According to lab measurements, Cu2Mg2(PO4)2(OH)2(H2O)5 (nissonite, calculated from unit cell) has a density of 2.74 g/cm³. In the laboratory, Pb2CoTeO6 (cubic, X-ray density from cell) shows a density of 8.994 g/cm³. According to lab measurements, TiN (film, fcc) has a density of 5.4 g/cm³. In the laboratory, Cs3Bi (Fd-3m, cubic, calculated (X-ray) density) shows a density of 5.01 g/cm³.